Reported measurements

By experiment, one obtains for GeSe (orthorhombic) a unit cell of a = 3.83 Å, b = 4.4 Å, c = 10.78 Å.

Measurements on Cu26Nb2Ge6S32 (cubic, as-prepared) yield a unit cell of a = 10.638 Å.

Measurements on NbGa3 yield a unit cell of c = 8.731 Å.

By experiment, one obtains for AlN (F-43m, zincblende) a unit cell of a = 4.373 Å.